{"formula": "Ga0.51In0.49P (with GaAs, Ga0.51In0.49P's edge is higher, 300 K)", "source": "lab-measured", "size of the conduction band offset [eV]": 0.223}
{"formula": "Al0.48In0.52As (with Ga0.47In0.53As, Al0.48In0.52As's edge is higher, 300 K)", "source": "lab-measured", "size of the conduction band offset [eV]": 0.5}
{"formula": "In0.075Ga0.925As (film, strained GaInAs layer on GaAs, with GaAs, GaAs's edge is higher)", "source": "lab-measured", "size of the conduction band offset [eV]": 0.058}
{"formula": "In0.53Ga0.47As ((100) face, average value, with InP)", "source": "lab-measured", "size of the conduction band offset [eV]": 0.26}